Experimental results

Experiments find that CuS (covellite, 2p1/2, C 1s reference at 285.0 eV, for Cu) has a core-level binding energy of 952.2 eV.

Experiment gives Pb (4f7/2, relative to Fermi level, for Pb) a core-level binding energy of 136.5 eV.

Experiment gives Pd (3d3/2, for Pd) a core-level binding energy of 340.4 eV.

Experiments find that PbO (4f7/2, for Pb) has a core-level binding energy of 137.9 eV.

Experiment gives BaF2 (3d5/2, for Ba) a core-level binding energy of 779.7 eV.

Experiments find that Cu (2p3/2, spectrometer calibration line, for Cu) has a core-level binding energy of 932.4 eV.

Experiments find that Li1.2Mn0.54Ni0.13Co0.13O2 (layered, 2p3/2, Ni3+, for Ni) has a core-level binding energy of 855.5 eV.

Experiment gives Th (5p1/2, one-particle approximation not valid, for Th) a core-level binding energy of 229 eV.

Experiments find that CaO (2p3/2, for Ca) has a core-level binding energy of 347.3 eV.

Experiments find that Os (4p1/2, for Os) has a core-level binding energy of 549.1 eV.

Experiment gives Er (4p1/2, for Er) a core-level binding energy of 366.2 eV.

Experiments find that ZrCo (2p3/2, relative to Fermi level, for Co) has a core-level binding energy of 778.6 eV.

Experiments find that Bi (O4 (5d3/2), for Bi) has a core-level binding energy of 27 eV.

Experiment gives Ca10(PO4)6(OH)2 (film, 1s, sputtered in O2, C 1s at 284.6 eV, for O) a core-level binding energy of 531.5 eV.

Experiment gives Au (4f7/2, monochromatic Al K-alpha, calibration reference value, for Au) a core-level binding energy of 83.96 eV.

Experiments find that FeS2 (Pa-3, pyrite, 2p3/2, Au 4f7/2 at 83.9 eV, for Fe, 298 K) has a core-level binding energy of 707.4 eV.